| formula | band gap [eV], experimental |
|---|---|
| SnSe2 (n-type) | 1.0 |
| GaAs (direct, 0 K value of Varshni fit, 0 K) | 1.5 |
| CdTe (direct, at zone centre, estimated for 0 K, 0 K) | 1.6 |
| Ga2O3 (film, α) | 5.3 |
| Na2KSb (film, p-type, Cs-treated photocathode layer, approximate) | 1.0 |
| Si (Fd-3m, diamond) | 1.1 |
| CdCl2 (approximate, onset of interband transition above exciton peak, reflectance, 35 K) | 6.7 |
| Ga2PbGeS6 (orthorhombic) | 2.4 |
| AgCl | 3.0 |
| Cu2S (orthorhombic chalcocite, indirect, 300 K) | 1.2 |
| Si (300 K) | 1.1 |
| GaAs (Varshni fit extrapolated to 0 K, optical absorption, 0 K) | 1.5 |
| In0.6Ga0.4As | 0.7 |
| ZnS (bulk value) | 3.7 |
| NiO (approximate value) | 3.8 |
| NiO | 3.5 |
| Rb2Sn2S8 (β, orthorhombic) | 2.1 |
| GaAs (298 K) | 1.4 |
| Nd2S3 | 2.6 |
| LaZnPO (approximate) | 1.5 |
| Si (p-type) | 1.1 |
| Si (diamond, indirect, 0 K) | 1.2 |
| EuO (Fm-3m, rocksalt, 298 K) | 1.1 |
| Cu2S (bulk) | 1.1 |